Experimental results

According to lab measurements, ZnSe (film, at 10600 nm) has a refractive index of 2.4.
According to lab measurements, FeOHSO4(H2O)2 (at 589 nm, middle principal value) has a refractive index of 1.7.